CsI (CsCl type) was studied experimentally, and its band gap equals 6.1 eV.

GaAs (direct, 185 K) was studied experimentally, and its band gap equals 1.48 eV.